{"formula": "Ca10(VO4)6F2 (apatite, monoclinic, unique axis c)", "source": "measured", "unit cell": "a = 9.737 Å, b = 9.736 Å, c = 7.006 Å"}
{"formula": "Cs2TeCl6 (Fm-3m, cubic)", "source": "measured", "unit cell": "a = 10.447 Å"}
{"formula": "Co(NH3)6(PF6)2 (K2PtCl6 type)", "source": "measured", "unit cell": "a = 11.94 Å"}
{"formula": "Te (hexagonal, P3121 or P3221, 298 K)", "source": "measured", "unit cell": "a = 4.457 Å, c = 5.929 Å"}
{"formula": "Bi2CaSr2Cu2O8", "source": "measured", "unit cell": "a = 5.405 Å, b = 5.402 Å, c = 30.715 Å"}
{"formula": "FeO(OH) (goethite, orthorhombic)", "source": "measured", "unit cell": "a = 4.596 Å, b = 9.957 Å, c = 3.021 Å"}
{"formula": "IrGe1.5S1.5 (skutterudite, pseudocubic cell)", "source": "measured", "unit cell": "a = 8.297 Å"}
{"formula": "Mn2GeO4 (modified spinel)", "source": "measured", "unit cell": "a = 6.025 Å, b = 12.095 Å, c = 8.752 Å"}